- TiSi2: microindentation hardness (measured) 8.9 GPa
- Cr3Si (load 0.5 N, 293 K): microindentation hardness (measured) 10.05 GPa
- Al5FeSi (β, monoclinic, 293 K): microindentation hardness (measured) 11.47 GPa
- Si3B3N5C5 (amorphous, polymer-derived, bulk density 1.95 g/cm3): microindentation hardness (measured) 14.5 GPa
- CrSi (cubic): microindentation hardness (measured) 10 GPa
- (ZrO2)0.92(Y2O3)0.08 (ceramic, two-step sintered): microindentation hardness (measured) 13.51 GPa
- W2B5: microindentation hardness (measured) 26.6 GPa
- NbC (2003 K): microindentation hardness (measured) 0.28 GPa
- AlSb (F-43m, sphalerite): microindentation hardness (measured) 4 GPa
- Mn4B (298 K): microindentation hardness (measured) 10.3 GPa
- AlN (P63mc, wurtzite): microindentation hardness (measured) 20 GPa
- Al2O3 (298 K): microindentation hardness (measured) 15 GPa
- MoSi2: microindentation hardness (measured) 14 GPa
- ZrN (fcc): microindentation hardness (measured) 20 GPa
- CrB2: microindentation hardness (measured) 21 GPa
- VB2 (film, 100 g load, boride layer grown on metal at 1300 C for 5 h): microindentation hardness (measured) 27.8 GPa
- B4C: microindentation hardness (measured) 34 GPa
- Si3B3N7C4 (amorphous, polymer-derived, bulk density 1.92 g/cm3): microindentation hardness (measured) 11.4 GPa
- HfB2: microindentation hardness (measured) 29 GPa
- Ru2B3 (298 K): microindentation hardness (measured) 14.9 GPa
- Fe2B (load 1 N, 298 K): microindentation hardness (measured) 17.7 GPa
- ZnGeP2: microindentation hardness (measured) 8.1 GPa
- Fe3C (rhombic): microindentation hardness (measured) 10.8 GPa
- Cr3C2: microindentation hardness (measured) 13 GPa